Reported measurements

formula, source, band gap [eV]
"CrSi2 (hexagonal, indirect, optical measurements)", lab-measured, 0.3
"InAs (direct, 300 K)", lab-measured, 0.3
"CeOs4As12 (polycrystal, filled skutterudite, electrical resistivity)", lab-measured, 0.005
"P (black phosphorus, described as 2D)", lab-measured, 0.3
"InN (P63mc, wurtzite, direct, 300 K)", lab-measured, 0.6
"Fe2O3 (R-3c, hematite, approximate value)", lab-measured, 2.0
K2Hg6S7, lab-measured, 1.5
"InP (direct, from fit to measured temperature dependence, 0 K)", lab-measured, 1.4
"InP (F-43m, zinc blende, direct, low temperature)", lab-measured, 1.4
Al4C3 (approximate value), lab-measured, 2.0
BaO, lab-measured, 3.9
CdTe (bulk), lab-measured, 1.5
"GeS (Pnma, orthorhombic, 4.2 K)", lab-measured, 1.7
"CdS (direct, approximate)", lab-measured, 2.5
"GaAs (low temperature, bulk GaAs transition in GaAs-GaInP superlattice sample, photoluminescence)", lab-measured, 1.5
"Ga0.75Al0.25As (film, direct, reflectivity, 300 K)", lab-measured, 1.8
"CdTe (lightly doped, 300 K)", lab-measured, 1.5
"CuGaSe2 (free exciton energy plus exciton binding energy, photoluminescence, 4.2 K)", lab-measured, 1.7
ZnS (bulk macrocrystals), lab-measured, 3.7
ZnSb (orthorhombic), lab-measured, 0.6
"InAs (F-43m, zinc blende, conduction band minimum at Gamma, 300 K)", lab-measured, 0.4
"Si (amorphous, film, hydrogenated (a-Si:H), approximate)", lab-measured, 1.7
"ZnSe (F-43m, zincblende, direct)", lab-measured, 2.8
"InP (direct, extrapolated to 0 K, Varshni fit, 0 K)", lab-measured, 1.4